compound	refractive index (experimental)
CsI (Tl-doped scintillator)	1.78
Al2O3 (R-3c, at 4000 nm, sapphire, along c)	1.67
C (Fd-3m, at 589 nm, diamond, yellow light)	2.417
MgSO3(H2O)6 (at 589 nm)	1.511